In the laboratory, CoSO4(H2O)7 (bieberite, F-centred monoclinic cell) shows a unit cell of a = 15.48 Å, b = 13.11 Å, c = 20.08 Å.
In the laboratory, CaAl2Si3O10(H2O)3 (scolecite, Cc setting, beta near 90 deg) shows a unit cell of a = 18.53 Å, b = 18.99 Å, c = 6.56 Å.
According to lab measurements, PbMnTeO6 (kuranakhite) has a unit cell of a = 5.1 Å, b = 8.9 Å, c = 5.3 Å.
In the laboratory, PrRu3B2 (P6/mmm, hexagonal CeCo3B2 type) shows a unit cell of a = 5.554 Å.